compound, source, zone-centre TO phonon [meV]
KI, experimental, 12